Pb3Fe2WO9 (ceramic, approximate, 298 K) | measured | static permittivity 2000
Ba2NaNb5O15 (orthorhombic, along b, 303 K) | measured | static permittivity 242
NH4H2AsO4 (unclamped (constant stress), along c) | measured | static permittivity 14
BaTiO3 (small AC field, approximate, along b, 298 K) | measured | static permittivity 5000
InP (300 K) | measured | static permittivity 12
MgFe2O4 (ceramic, at 6.6 cm wavelength, sintered 1200 C, slowly cooled) | measured | static permittivity 8.53
Ba(Zn0.3333Ta0.6667)O3 (ceramic, at microwave frequencies) | measured | static permittivity 30
PbS | measured | static permittivity 190
CdS (hexagonal, constant strain (clamped), along c) | measured | static permittivity 9.53
Pb0.92La0.08Zr0.65Ti0.35O3 (ceramic) | measured | static permittivity 3400
Tl3AsSe3 | measured | static permittivity 34.5
(Y2O3)0.15(HfO2)0.85 (cubic) | measured | static permittivity 22
ThO2 (at 0.3 MHz, 298 K) | measured | static permittivity 18.9
K0.45Na0.55NbO3 (ceramic, poled ceramic, eps11, clamped (constant strain), doped with 0.5 mol% K4CuNb8O23, 298 K) | measured | static permittivity 310
H2O (ice, from Curie-Weiss fit to data, in the basal plane, 233 K) | measured | static permittivity 104.4
KH2PO4 (tetragonal, low frequency, along c) | measured | static permittivity 21
BaTi4O9 (ceramic, at 4.5 GHz) | measured | static permittivity 38
Bi0.992Gd0.008NbO4 (ceramic, low-temperature orthorhombic, at 4.3 GHz, sintered at 900 C in N2) | measured | static permittivity 43.6
KNbO3 (clamped, along b, 298 K) | measured | static permittivity 780
BaTiO3 (4mm, clamped, along c) | measured | static permittivity 110
BaSm1.8La0.2Ti5O14 (ceramic, at microwave frequency) | measured | static permittivity 91
MgSiO3 (P21/c, clinoenstatite) | measured | static permittivity 6
Ca0.8Li0.1Nd0.1TiO3 (ceramic, at microwave frequency) | measured | static permittivity 134
Si (representative value, low audio frequency, 298 K) | measured | static permittivity 11.8